Measured properties

formula, source, thermal conductivity [W/(cm K)]
"GaN (P63mc, wurtzite, near the surface, 298 K)", measured, 1.8
"SiC (ceramic, pressureless sintered with aids, density 3.08-3.15 g/cm3)", measured, 0.8
"PtP2 (polycrystal, hot-pressed, 300 K)", measured, 0.26
"W (at least 99.9% pure, 10 K)", measured, 82.4
"PbS (lattice part, 300 K)", measured, 0.024
SiC (4H), measured, 3.3
"YAlO3 (orthorhombic perovskite, Nd-doped, in ac plane 45 degrees from c)", measured, 0.11
"ZrO2 (ceramic, 573 K)", measured, 0.0205